Values from experiment

## Zn0.97Ni0.03O (liquid route synthesis, fine-grained, 1000 K)
Experimental results
thermal conductivity: 6.5 W/(m K)

## SiO2 (quartz)
Experimental results
thermal conductivity: 9.9 W/(m K)

## Sr (from fitted correlation, 298 K)
Experimental results
thermal conductivity: 35.354 W/(m K)

## Sb (rhombohedral, 298 K)
Experimental results
thermal conductivity: 24.3 W/(m K)